Q: What quadrupole splitting has been measured for FeCl3 (for Fe, 298 K)?
A: 0.2 mm/s.

Q: What quadrupole splitting has been measured for AgFeO2 (temperature unspecified within 4.2-300 K, for Fe)?
A: 0.8 mm/s.

Task: give the experimental result for Na2TeO3 (for Te, 82 K).
Answer: quadrupole splitting 6.6 mm/s

Task: give the experimental result for Cu2FeSnS4 (stannite, for Fe, 300 K).
Answer: quadrupole splitting 2.76 mm/s

Task: give the experimental result for Al90Fe7Nb3 (amorphous, as-quenched ribbon, second of two doublet distributions, 51% area, for Fe).
Answer: quadrupole splitting 0.4 mm/s

Q: What quadrupole splitting has been measured for ZnS (F-43m, sphalerite, 1-5% Fe impurity, doublet, for Fe, 77 K)?
A: 2.4 mm/s.

Q: What quadrupole splitting has been measured for Fe6(OH)12SO4 (green rust two, GR2(SO4), Fe(II) site D1; interlayer water omitted from formula, for Fe, 78 K)?
A: 2.88 mm/s.

Q: What quadrupole splitting has been measured for SbCl3 (for Sb)?
A: 5.9 mm/s.